Laboratory data

Experiments find that Fe (Im-3m, α (bcc), to ε (hcp), half transformed on loading) has a transition pressure of 14.1 GPa.
Experiments find that ZrSiO4 (I41/amd, zircon, to scheelite structure, approximate value) has a transition pressure of 10 GPa.
Experiments find that Mg (to bcc, 300 K) has a transition pressure of 47 GPa.
Experiments find that Fe (α, to ε-Fe, under shock compression) has a transition pressure of 13 GPa.